Reported measurements

Researchers measured CdS (doubly ionized Cd and S vacancies, from Schottky constant) and found that its Schottky defect formation energy is 4.1 eV.

Researchers measured NaCl and found that its Schottky defect formation energy is 2.5 eV.

When NaN3 (373 to 603 K) is measured, the Schottky defect formation energy is 1.9 eV.

Researchers measured KCl (per vacancy pair) and found that its Schottky defect formation energy is 2.5 eV.